| Crystal | Band gap (eV) |
|---|---|
| CaSnO3 | 4.4 |
| Sn4As3 | 0 |